[experimental] Cu2FeSnS4 (stannite): density = 4.4 g/cm³